Reported measurements

- MgO (Fm-3m, rock salt, from elastic constants, Hill average, elastic, 293 K): Debye temperature (experimental) 941.3 K
- W (elastic, 0 K): Debye temperature (experimental) 384 K
- Nb (zero-temperature value, extrapolated from 4 K, elastic): Debye temperature (experimental) 276.6 K
- Be (from heat capacity near T = half theta, calorimetric): Debye temperature (experimental) 940 K